compound	density (measured) [g/cm³]
Ni3P	7.9